Values from experiment

formula & method & formation enthalpy [kJ/mol] \\
\hline
NaBr (298.15 K) & experiment & -361 \\
Ca2Mg5Si8O22(OH)2 (C2/m, tremolite, 298 K) & experiment & -12300 \\
ThO2 (298 K) & experiment & -1230 \\
AgF (298 K) & experiment & -203 \\
C (Fd-3m, diamond, 298.15 K) & experiment & 1.8 \\
CuO (298.15 K) & experiment & -162 \\
AgCN (298 K) & experiment & 146 \\
LiI(H2O)3 (298 K) & experiment & -1190 \\
ErBr3 (hexagonal) & experiment & -781 \\
FeI2(NH3)6 (298 K) & experiment & -808 \\
Ag2FeSnSe4 (298 K) & experiment & -252 \\
SiO2 (tridymite, 298 K) & experiment & -907 \\
TeCl4 (298.15 K) & experiment & -324 \\
NaF (298 K) & experiment & -575 \\
FeCl2 (hexagonal, 298 K) & experiment & -341 \\
Ni(CN)2 (298 K) & experiment & 128 \\